Values from experiment

- LaS2 (tetragonal): unit cell (experimental) a = 4.147 Å, c = 8.176 Å
- MnO2 (P42/mnm, powder, pyrolusite): unit cell (experimental) a = 4.38 Å, c = 2.85 Å
- Na0.12K1.55Mg0.67Al10.33O17 (β''-Al2O3): unit cell (experimental) a = 5.621 Å, c = 33.644 Å
- ZnSb2O6 (P42/mnm, trirutile): unit cell (experimental) a = 4.67 Å, c = 9.26 Å
- WO3 (β (orthorhombic), phase stable 320 to 720 C): unit cell (experimental) a = 7.341 Å, b = 7.57 Å, c = 7.754 Å
- Ag2Te (high-temperature, fcc, 423 K): unit cell (experimental) a = 6.59 Å
- SiO2 (silica-MCM-22 (MWW), porosil framework, may contain organic template): unit cell (experimental) a = 14.2 Å, c = 24.9 Å
- Ga2O3 (κ): unit cell (experimental) a = 5.05 Å, b = 8.69 Å, c = 9.27 Å
- CuGaSe2 (film, chalcopyrite, sphalerite subcell, spray-pyrolysed): unit cell (experimental) a = 5.6 Å
- Cr2GaC (P63/mmc): unit cell (experimental) a = 2.88 Å, c = 12.61 Å
- Ba3GeS5 (orthorhombic): unit cell (experimental) a = 12.053 Å, b = 9.55 Å, c = 8.598 Å
- Y0.7Gd0.3Ba1.9Sr0.1Cu3O6.60 (ceramic, orthorhombic, YBa2Cu3O7-δ type): unit cell (experimental) a = 3.831 Å, b = 3.884 Å, c = 11.642 Å
- NaCl (from 2d of (200)): unit cell (experimental) a = 5.64 Å
- Y2.98Fe4.68Si0.34O12 (Ia-3d, garnet): unit cell (experimental) a = 12.35 Å
- MoGe2 (I4/mmm, β): unit cell (experimental) a = 3.313 Å, c = 8.195 Å
- CoCl2(H2O)2: unit cell (experimental) c = 3.554 Å
- U2Ti (hexagonal): unit cell (experimental) a = 4.828 Å, c = 2.847 Å
- PbFe12O19 (β, hexagonal): unit cell (experimental) a = 5.88 Å, c = 23.02 Å
- OsB2 (orthorhombic): unit cell (experimental) a = 4.684 Å, b = 2.872 Å, c = 4.076 Å
- P (black phosphorus, orthorhombic): unit cell (experimental) a = 3.31 Å, b = 10.48 Å, c = 4.37 Å
- CaSO4(H2O)2 (gypsum): unit cell (experimental) a = 6.28 Å, b = 15.21 Å, c = 5.68 Å
- Li (Fm-3m, γ, fcc, low temperature, induced by cold work): unit cell (experimental) a = 4.388 Å
- Ce2InNi2 (P4/mbm, U3Si2 type): unit cell (experimental) a = 7.499 Å, c = 3.751 Å
- Mg (hexagonal, 293 K): unit cell (experimental) a = 3.2 Å, c = 5.2 Å